Ca1.13Fe0.87SiO4 (Pnma, olivine, mean of SiO4 tetrahedron, for Si-O) by measurement -> bond length 1.629 Å
Ti (P63/mmc, α, hcp, for Ti-Ti) by measurement -> bond length 2.9 Å
BaTi0.92Ce0.08O3 (for Ti-O) by measurement -> bond length 2.021 Å
ZrF4(H2O) (I-42d, shortest of three Zr-F distances, for Zr-F) by measurement -> bond length 2.058 Å
Pb2Br2CO3 (P4/mbm, phosgenite type, shortest, for Pb-Br) by measurement -> bond length 3.03 Å
ZnS (P63mc, wurtzite, three equivalent bonds not along c, for Zn-S) by measurement -> bond length 2.36 Å
Cu2Cl(OH)3 (Pnma, atacamite, shortest Cu-O, Cu(1) site, for Cu-O) by measurement -> bond length 1.94 Å
NdBa2Cu3O6.85 (Pmmm, orthorhombic, Nd-O(2), for Nd-O) by measurement -> bond length 2.449 Å
SrPd3O4 (Pm-3n, powder, NaxPt3O4 type, for Pd-O) by measurement -> bond length 2.059 Å
ThSiO4 (P21/c, huttonite, shortest of nine Th-O bonds, equatorial, for Th-O) by measurement -> bond length 2.4 Å
TiO2 (Pbca, brookite, Ti-O(Ic) bond, for Ti-O, 298 K) by measurement -> bond length 1.999 Å
Na2SiO3 (mean over SiO4 tetrahedra, for Si-O) by measurement -> bond length 1.632 Å
MnBr2 (P-3m1, CdI2 type, for Mn-Br) by measurement -> bond length 2.7 Å
ZnO (P63mc, wurtzite, average over the four bonds, for Zn-O) by measurement -> bond length 1.98 Å
CaMnO3 (Pnma, powder, orthorhombic perovskite, Mn-O(1) bond, for Mn-O, 298 K) by measurement -> bond length 1.897 Å
Al2SiO4F2 (Pnma, topaz, F partly replaced by OH, for Al-F) by measurement -> bond length 1.808 Å
V2O3 (for V-O) by measurement -> bond length 2.05 Å
Cu2Sb (P4/nmm, Cu2Sb type, for Cu-Sb) by measurement -> bond length 2.62 Å
Cs2TeI6 (Fm-3m, powder, K2PtCl6 type, for Te-I) by measurement -> bond length 2.92 Å
Fe3(SO4)4(H2O)14 (P-1, roemerite, Fe(2)-O(14), Fe3+ site, water oxygen, for Fe-O) by measurement -> bond length 2.025 Å
Au0.3Ni0.7 (powder, fcc, mean over all atom pairs, disordered solid solution) by measurement -> bond length 2.63 Å
Y3Fe5O12 (Ia-3d, garnet, tetrahedral Fe (24d site), for Fe-O) by measurement -> bond length 1.87 Å
PtSb2 (Pa-3, pyrite type, for Sb-Sb, 298 K) by measurement -> bond length 2.79 Å
Eu2SiO4 (P21/c, monoclinic low-temperature form, β-Ca2SiO4 type, mean for eightfold-coordinated Eu(1), for Eu-O) by measurement -> bond length 2.62 Å